Reported measurements

compound, source, refractive index
PbO (approximate), lab-measured, 2.6
"ScPO4(H2O)2 (at 589 nm, kolbeckite, greatest principal value)", lab-measured, 1.601
"(In0.53Ga0.47As)0.83(In0.52Al0.48As)0.17 (film, at 1550 nm, lattice-matched to InP)", lab-measured, 3.5
"NaSi2AlO6(H2O)3 (at 589 nm, gmelinite, middle principal value)", lab-measured, 1.46
"PbTe (at 10000 nm, 300 K)", lab-measured, 5.66
Mg(OH)2 (293 K), lab-measured, 1.562
"Te (trigonal, crystalline, low-energy limit n(0))", lab-measured, 5.3
"SrSO4 (Pnma, at 589 nm, celestine, greatest principal value)", lab-measured, 1.63
CsBr (at 39000 nm), lab-measured, 1.56
"Fe3Al2Si3O12 (at 589 nm, almandine)", lab-measured, 1.83
Cu (at 2480 nm), lab-measured, 1.71
"YAlO3 (at 1000 nm, orthorhombic, greatest principal value, 293 K)", lab-measured, 1.9337
"SnO2 (P42/mnm, at 496 nm, cassiterite, in the basal plane)", lab-measured, 2.0239
(NH4)0.635K0.365Al(SO4)2(H2O)12 (at 527 nm), lab-measured, 1.4617
"CsCr(SO4)2(H2O)12 (at 656 nm, alum, relative to air, 279 to 285 K)", lab-measured, 1.4784
"Mg(OH)2 (at 589 nm, brucite, single listed index)", lab-measured, 1.559